Laboratory data

[experimental] Al (foil, reflected 2030 eV electrons): bulk plasmon energy = 15.3 eV
[experimental] FeTiH2: bulk plasmon energy = 22 eV
[experimental] Tl (optical, agrees with energy-loss value): bulk plasmon energy = 10.25 eV
[experimental] Na (small crystal precipitated from NaAlH4 under electron irradiation): bulk plasmon energy = 5.7 eV
[experimental] BN (hexagonal, lower-energy of two plasmon peaks): bulk plasmon energy = 9 eV
[experimental] Sn: bulk plasmon energy = 14.1 eV